In the laboratory, Ag (70 K) shows a thermal conductivity of 4.97 W/(cm K). In the laboratory, Al (high purity, corrected for impurity scattering and thermal expansion, 400 K) shows a thermal conductivity of 2.359 W/(cm K). According to lab measurements, PbTe (Fm-3m, B1) has a thermal conductivity of 0.022 W/(cm K). In the laboratory, Al2O3 (90 K) shows a thermal conductivity of 6.4 W/(cm K). According to lab measurements, Mo2C (specimen found broken after test, 1344.3 K) has a thermal conductivity of 0.207 W/(cm K). According to lab measurements, Pd (293 K) has a thermal conductivity of 0.67 W/(cm K). According to lab measurements, Al2O3 (listed as alumina, separately from sapphire, 194 K) has a thermal conductivity of 0.46 W/(cm K). According to lab measurements, Fe3O4 (magnetite, annealed at 1500 K in CO/CO2, vacancy concentration 2e17 cm-3, 118.43 K) has a thermal conductivity of 0.127 W/(cm K). In the laboratory, Pd (291 K) shows a thermal conductivity of 0.763 W/(cm K). In the laboratory, Ge (high purity, after heating to melting point, 300 K) shows a thermal conductivity of 0.6 W/(cm K). According to lab measurements, Be3Al2Si6O18 (P6/mcc, beryl, aquamarine variety, in the basal plane, 318.6 K) has a thermal conductivity of 0.0431 W/(cm K). In the laboratory, Ho (polycrystal, provisional value, 373.2 K) shows a thermal conductivity of 0.17 W/(cm K). In the laboratory, Si (pure) shows a thermal conductivity of 1.457 W/(cm K). According to lab measurements, Si (Fd-3m, diamond, 100 K) has a thermal conductivity of 7.52 W/(cm K). In the laboratory, Ag (half-hard temper) shows a thermal conductivity of 4.18 W/(cm K). In the laboratory, AlN (nearly free of impurities and defects, 298 K) shows a thermal conductivity of 3.5 W/(cm K). In the laboratory, Mg0.65Ni0.35O (ceramic, solid solution, corrected to zero porosity, 948.2 K) shows a thermal conductivity of 0.0234 W/(cm K). In the laboratory, BN (F-43m, polycrystal, cubic, peak value over temperature; compact pressed at 2275 C for 2-3 min) shows a thermal conductivity of 7 W/(cm K). In the laboratory, Y3Al5O12 (garnet, Nd-doped, 300 K) shows a thermal conductivity of 0.11 W/(cm K). According to lab measurements, Mg (293 K) has a thermal conductivity of 1.574 W/(cm K). In the laboratory, Cu2O (99.96% pure, large single crystal, 359.5 K) shows a thermal conductivity of 0.0486 W/(cm K). In the laboratory, Mg0.97Ni0.03O (ceramic, solid solution, corrected to zero porosity, 579.2 K) shows a thermal conductivity of 0.0996 W/(cm K). According to lab measurements, InP (approximate) has a thermal conductivity of 0.68 W/(cm K). According to lab measurements, GaAs0.45Sb0.55 (lattice part, hot pressed, 300 K) has a thermal conductivity of 0.08 W/(cm K).